formula & method & reflectance [%] \\
\hline
B (R-3m, at 3100 nm, β-rhombohedral) & experiment & 29 \\
As4S5 (at 600 nm, uzonite, R1, polished section) & experiment & 20 \\
CuTe (Pmmn, at 580 nm, vulcanite, R1, lower-reflectance polarisation) & experiment & 13 \\
Al (film, at 400 nm, 500 A opaque film on glass) & experiment & 92 \\
NiAs (P63/mmc, niccolite, red light, along c) & experiment & 58 \\
As2S3 (orpiment, white light (3050 K source), relative to pyrite 54.5%, mean over orientations, 298 K) & experiment & 23 \\
MoS2 (at 480 nm, molybdenite, in the basal plane) & experiment & 47 \\
Ag4SeS (at 470 nm, aguilarite, orthorhombic, read from measured dispersion curve) & experiment & 36 \\